Laboratory data

Experiments find that AlN (film, direct, sputtered at 80% nitrogen, Tauc plot, 298 K) has an optical gap of 5.62 eV.